composition & method & melting point [°C] \\
\hline
SiO2 & experiment & 1703 \\
Rb2CoCl4 & experiment & 538 \\
Na2CrO4(H2O)10 & experiment & 18 \\
Se (gray) & experiment & 220.5 \\
CeC2 & experiment & 2420 \\
EuSi2 (β) & experiment & 1500 \\
Na2SiO3 & experiment & 1088 \\
Pd6SnTe2 (I4/mmm, kojonenite, incongruent) & experiment & 596 \\
NaHg2 (liquidus maximum, at 33.4 at% Na) & experiment & 353.6 \\
CoCl2 (CdCl2 type) & experiment & 735 \\
Cr2O3 (approximate) & experiment & 2435 \\
Nd2(MoO4)3 (tetragonal) & experiment & 1176 \\